Measured properties

Experiments find that In0.52Al0.48As (lattice-matched, type II staggered, approximate, with InP) has a size of the conduction band offset of 390 meV.
Experiment gives Zn0.85Cd0.15Se (with Zn0.84Mn0.16Se) a size of the conduction band offset of 208 meV.